Laboratory data

Experiment gives Mg (in the basal plane, 293 K) a resistivity of 4.6 μΩ cm. Experiments find that Co (along c, 300 K) has a resistivity of 10 μΩ cm. Experiments find that Re (specimen axis 32 degrees from c-axis, 293 K) has a resistivity of 18 μΩ cm. Experiments find that Hg (polycrystal, rhombohedral, 100 K) has a resistivity of 7.9 μΩ cm. Experiment gives Fe80P16B1C3 (amorphous) a resistivity of 150 μΩ cm. Experiments find that RuO2 (film, approximate, pulsed laser deposited at 700 C, 298 K) has a resistivity of 35 μΩ cm. Experiment gives Pd0.3Ag0.7 a resistivity of 15 μΩ cm. Experiments find that Re (electrical conductivity, 298 K) has a resistivity of 20 μΩ cm. Experiment gives Zn (electrical conductivity, 100 K) a resistivity of 1.6 μΩ cm. Experiments find that Ga (along c, 298 K) has a resistivity of 50 μΩ cm. Experiment gives Th (Fm-3m, fcc, 298 K) a resistivity of 13 μΩ cm. Experiment gives In (293 K) a resistivity of 8.8 μΩ cm. Experiments find that Sr has a resistivity of 13 μΩ cm. Experiments find that W (wire-table value) has a resistivity of 5.5 μΩ cm. Experiments find that Cu (electrical conductivity, annealed) has a resistivity of 1.7 μΩ cm. Experiments find that Pb (fcc) has a resistivity of 21 μΩ cm. Experiment gives Rh (87 K) a resistivity of 0.7 μΩ cm. Experiments find that Ag0.558Mg0.442 (β, 78 K) has a resistivity of 3.4 μΩ cm. Experiments find that Li (printed as conductivity, 273 K) has a resistivity of 8.5 μΩ cm. Experiment gives Cu (polycrystal, annealed, commercial purity conductor, 293 K) a resistivity of 1.7 μΩ cm. Experiments find that Pt0.798Ir0.202 (formula converted from nominal weight percent) has a resistivity of 31 μΩ cm. Experiments find that CrB2 (hexagonal) has a resistivity of 56 μΩ cm. Experiments find that ZrC0.97 (298 K) has a resistivity of 49 μΩ cm. Experiments find that Al0.996Cu0.004 (alloy, composition converted from wt%, 400 K) has a resistivity of 4 μΩ cm.